What is the band gap of AuSn? It has none, as it is a metal.

Cu4SnS4 (E_g = 0.92 eV) is a semiconductor.